Measurements on MgO (ceramic, sample density 3.506 g/cm3, 298 K) yield a Young's modulus of 295 GPa.

Measurements on Al (film, sputtered) yield a Young's modulus of 73 GPa.

By experiment, one obtains for Fe (probably elevated) a Young's modulus of 138 GPa.

By experiment, one obtains for La a Young's modulus of 37 GPa.

By experiment, one obtains for GaAs (F-43m, zincblende, on (111) plane, along in (111) plane) a Young's modulus of 121 GPa.

By experiment, one obtains for MgAl2O4 (ceramic, extrapolated to zero porosity, 298 K) a Young's modulus of 280 GPa.

Measurements on Fe (293 K) yield a Young's modulus of 208 GPa.

By experiment, one obtains for Y2O3 (Ia-3, cubic) a Young's modulus of 173 GPa.

By experiment, one obtains for Al (298 K) a Young's modulus of 72 GPa.

By experiment, one obtains for SiC (ceramic, commercial dense grade, nil apparent porosity, 293 K) a Young's modulus of 400 GPa.

By experiment, one obtains for Al (120 K) a Young's modulus of 76 GPa.

Measurements on Mo (Im-3m, bcc, 293 K) yield a Young's modulus of 326 GPa.

By experiment, one obtains for SiC (ceramic, hot pressed, typical of literature values, 1673 K) a Young's modulus of 380 GPa.

Measurements on Ag (fcc) yield a Young's modulus of 82 GPa.

Measurements on Ti (973 K) yield a Young's modulus of 59 GPa.

By experiment, one obtains for Mo2C (β, L'3) a Young's modulus of 533 GPa.

Measurements on Ba8Cu5Ge41 (clathrate, 298 K) yield a Young's modulus of 93 GPa.

Measurements on SiO2 (amorphous, fused silica fibre) yield a Young's modulus of 72 GPa.

By experiment, one obtains for SiC (platelets, representative value) a Young's modulus of 480 GPa.

Measurements on KCl (polycrystal, 99% dense) yield a Young's modulus of 26 GPa.

Measurements on SiC (ceramic, 300 K) yield a Young's modulus of 380 GPa.

Measurements on SiO2 (amorphous, fused silica, fibre, tensile modulus) yield a Young's modulus of 70 GPa.

By experiment, one obtains for Ni (298 K) a Young's modulus of 210 GPa.

Measurements on Pt0.552Rh0.448 (30 wt% Rh, 298 K) yield a Young's modulus of 278 GPa.